According to lab measurements, Mo has a melting point of 2660 °C.